Reported measurements

formula & method & heat capacity [J/(mol K)] \\
\hline
FeOOH (goethite) & experiment & 74.32 \\
Ge (listed as c_v, 293 K) & experiment & 23.4 \\
Cr (standard conditions) & experiment & 23.4 \\
HgO (red, 298 K) & experiment & 44.88 \\
C (graphite, 300 K) & experiment & 8.6 \\
KF (Fm-3m) & experiment & 50.3 \\
Bi (mean over 0 to 100 C, 273 to 373 K) & experiment & 27.2 \\
LiCl (Fm-3m, rock salt, 295 K) & experiment & 48.11 \\
Pd & experiment & 26.29 \\
Sb2O3 & experiment & 109.9 \\
Na4P2O7 (298 K) & experiment & 255 \\
Na2B4O7 (previously melted sample, mean over the temperature range, 290 to 320 K) & experiment & 192 \\
Sm (298.15 K) & experiment & 29.08 \\
Fe (mean over temperature range, 293 to 373 K) & experiment & 26.9 \\
Fe (mean over 0 to 100 C, 273 to 373 K) & experiment & 25.5 \\
U (293 K) & experiment & 26.9 \\
Pt (293 K) & experiment & 25.89 \\
FeCl3 (298 K) & experiment & 94.9 \\
AlN (ceramic, AlN > 97%) & experiment & 32 \\
Pr (P63/mmc, hexagonal (A3)) & experiment & 26.7 \\
MnS (298 K) & experiment & 50 \\
K2O (298 K) & experiment & 74.42 \\
Si3N4 (298 K) & experiment & 93.8 \\
WO3 (298 K) & experiment & 72.8 \\